Laboratory data

Measurements on Mo2C yield a Vickers hardness of 1627 kgf/mm².
Measurements on Cr3C2 (load 0.05 kgf) yield a Vickers hardness of 2280 kgf/mm².